Values from experiment

When Cu (293 K) is measured, the resistivity is 1.7 μΩ cm.
When Al (listed as electrical conductivity, near room temperature, 298 K) is measured, the resistivity is 2.6 μΩ cm.
When Zn (455 K) is measured, the resistivity is 10 μΩ cm.
When Bi (solid, near melting point, 523 K) is measured, the resistivity is 220 μΩ cm.
When Ni (Fm-3m, fcc) is measured, the resistivity is 6.9 μΩ cm.
When WSi2 (film, typical polycrystalline film, 100-300 nm thick) is measured, the resistivity is 70 μΩ cm.
Researchers measured Ti (ideal part, residual resistivity subtracted, 298 K) and found that its resistivity is 44 μΩ cm.
Researchers measured Ag (conductivity, 84 K) and found that its resistivity is 0.42 μΩ cm.
When Sm is measured, the resistivity is 88 μΩ cm.
When Ba is measured, the resistivity is 30 μΩ cm.
Researchers measured Co (printed as conductivity, 298 K) and found that its resistivity is 5.3 μΩ cm.
Researchers measured YC2 (293 K) and found that its resistivity is 89 μΩ cm.
Researchers measured Cr (conductivity, between 0 and 25 C) and found that its resistivity is 13 μΩ cm.
When Pt0.826Rh0.174 (polycrystal, 10 wt% Rh, annealed wire, 293 K) is measured, the resistivity is 19 μΩ cm.
Researchers measured TaS3 (monoclinic, 298 K) and found that its resistivity is 300 μΩ cm.
When Au (electrical conductivity, 298 K) is measured, the resistivity is 2.4 μΩ cm.
Researchers measured Sn (at 0.91 of melting temperature) and found that its resistivity is 21 μΩ cm.
Researchers measured W (bcc, 273 K) and found that its resistivity is 4.9 μΩ cm.
When Cu (pure, 293 K) is measured, the resistivity is 1.7 μΩ cm.
Researchers measured V (Im-3m, bcc, 273 K) and found that its resistivity is 18 μΩ cm.
When Li (solid at melting point, 453 K) is measured, the resistivity is 15 μΩ cm.
When C8SbF5 (stage 1, in the basal plane, 300 K) is measured, the resistivity is 2.9 μΩ cm.
Researchers measured RuO2 and found that its resistivity is 35 μΩ cm.
When W (293 K) is measured, the resistivity is 5.3 μΩ cm.
Researchers measured Cu4Al3 and found that its resistivity is 12 μΩ cm.
When UBe13 (10 K) is measured, the resistivity is 230 μΩ cm.
Researchers measured UN and found that its resistivity is 208 μΩ cm.
Researchers measured Ti2SC (211 MAX phase, 300 K) and found that its resistivity is 52 μΩ cm.
When Bi2.2Sr1.8Ca1.05Cu2.0855Li0.0645O8 (in the basal plane, 125 K) is measured, the resistivity is 120 μΩ cm.
Researchers measured Cu (polycrystal, well annealed, 293 K) and found that its resistivity is 1.7 μΩ cm.
When Al (polycrystal, 100 K) is measured, the resistivity is 0.44 μΩ cm.
Researchers measured Ho (polycrystal, residual resistivity subtracted, 150 K) and found that its resistivity is 56 μΩ cm.